Reported measurements

| compound | activation energy of diffusion [kcal/mol], measured |
|---|---|
| Pr (polycrystal, α, for Cu, 926 to 1059 K) | 18 |
| Be0.33Cu0.67 (β, intrinsic diffusion in a concentration gradient, for Cu) | 25 |
| V (for V, 1323 to 1673 K) | 77 |